In the laboratory, SiO2 (quartz, along c, 293 K) shows a linear thermal expansion coefficient of 6.8 10⁻⁶/K.
In the laboratory, In0.998Pb0.002 (along c, 200 K) shows a linear thermal expansion coefficient of 10.4 10⁻⁶/K.
According to lab measurements, NaAlSi3O8 (albite, along a) has a linear thermal expansion coefficient of 13 10⁻⁶/K.
According to lab measurements, W (200 K) has a linear thermal expansion coefficient of 3.97 10⁻⁶/K.
According to lab measurements, W2C (290 to 543 K) has a linear thermal expansion coefficient of 5.8 10⁻⁶/K.
In the laboratory, ZnO (along c, 200 K) shows a linear thermal expansion coefficient of 1.58 10⁻⁶/K.
According to lab measurements, Be3Al2(SiO3)6 (P6/mcc, beryl, in the basal plane, 313 K) has a linear thermal expansion coefficient of 1.37 10⁻⁶/K.
According to lab measurements, Ho (P63/mmc, hcp, average over directions) has a linear thermal expansion coefficient of 10.7 10⁻⁶/K.